Measured properties

Nb | measured | grain-boundary energy 0.76 J/m²
Au | measured | grain-boundary energy 0.38 J/m²
Cu (strongly disoriented (high-angle) boundaries, 1123 K) | measured | grain-boundary energy 0.59 J/m²
Au (grain boundary) | measured | grain-boundary energy 0.36 J/m²
Cu (grain boundary) | measured | grain-boundary energy 0.6 J/m²
Sn (strongly disoriented (high-angle) boundaries, 486 K) | measured | grain-boundary energy 0.16 J/m²
Ni (high-angle boundary, from groove-angle ratio and measured surface energy, 1623 K) | measured | grain-boundary energy 0.69 J/m²
Cu (approximate) | measured | grain-boundary energy 0.65 J/m²
Cu (copper-copper grain boundary) | measured | grain-boundary energy 0.65 J/m²
Au (polycrystal, nonspecial (random) boundaries, 1308 K) | measured | grain-boundary energy 0.41 J/m²
Fe0.9984P0.0016 (polycrystal, δ, average high-angle boundary, free energy, 1723 K) | measured | grain-boundary energy 0.14 J/m²
Cu (polycrystal, nonspecial (random) boundaries, 1273 K) | measured | grain-boundary energy 0.59 J/m²
Cu | measured | grain-boundary energy 0.6 J/m²
Cu (fcc, twin boundary) | measured | grain-boundary energy 0.024 J/m²
Cr | measured | grain-boundary energy 0.98 J/m²
Zn (polycrystal, average high-angle boundaries, 573 K) | measured | grain-boundary energy 0.34 J/m²